Reported measurements

compound	diffusion coefficient (measured) [cm²/s]
Cu0.9252Au0.0748 (intrinsic diffusivity in concentration gradient, for Au, 1133 K)	2.8e-10
Pb (for Au, 373 K)	5e-09
Fe0.925C0.075 (austenite, at 7.5 at% C, for C, 1400 K)	4.9e-06
Co0.74Fe2.26O4 (self-diffusion, depends on oxygen pressure, for Co, 1403 K)	1.9e-09
LiF (from MgO film in air, oxygen co-diffusing, thermal anneal without irradiation, for Mg, 1073 K)	1.5e-11
CdSe (for Se, 1273 K)	1.9e-09
W2C (for C, 1799 K)	8.1e-10
Fe (Im-3m, α, for C, 573 K)	4.3e-10
InSb (intrinsic diffusion, close to melting point, for Sb)	1.3e-14
AgBr (0-0.1 mol% Cd, for Cd, 572 K)	1.3e-08
Nd2NiO4 (Ruddlesden-Popper, self-diffusion, oxygen excess O4+delta, for O, 873 K)	9.7e-09
Si (intrinsic, inert Ar anneal, for Sb, 1273 K)	1.28e-15
Sn (for Cu, along c, 298 K)	2e-06
Ge (for Al, 1123 K)	3e-13
V0.05Zr0.775Ti0.175 (main ternary interdiffusion coefficient, Ti solvent-fixed frame, for Zr, 1073 K)	2.8e-10
Al (chemical diffusion, near 0 at% Zn, for Zn, 813 K)	6.1e-09
La0.8Sr0.2Mn0.5Fe0.5O3 (perovskite, tracer D*, oxygen content 3+delta, for O, 973 K)	5e-16
Fe (Fm-3m, austenite, 0.66 wt% C in austenite, for C, 1273 K)	3.9e-07
Nb2O5 (for Li, 298 K)	6e-10
Ti (Im-3m, bcc, for Ta, 1483 K)	3.43e-09
NiO (Ni1-xO at 0.85 of melting temperature, oxygen activity 1, for Ni, 1896 K)	4e-09
Fe (α, for C, 234 K)	5.7e-21
Cr0.09Ti0.91 (β, intrinsic diffusion coefficient, for Cr, 1258 K)	3.7e-09
CuGaS2 (I-42d, for S, 1000 K)	2e-12
La0.5Sr0.5MnO3 (oxygen tracer diffusion, for O, 1173 K)	3e-12
WO3 (film, chemical diffusion coefficient, sol-gel film, for Li)	5e-13
Fe (α, for N, 1173 K)	2.3e-06
W (for C, 2673 K)	4.5e-06
YBa2Cu3O7 (undoped, silver-free, for O, 773 K)	2.77e-06
Cu (for H, 473 K)	1e-06
CdTe (interdiffusion, metal saturated, extrapolated to pure compound, for Se, 723 K)	4e-16
Fe (Im-3m, polycrystal, α, ferromagnetic, for Nb, 993 K)	1e-12